Cd2Hg2Br2S2 is a semiconductor whose band gap is 2.41 eV.

Cu4SnS4 is a semiconductor whose band gap is around 0.92 eV.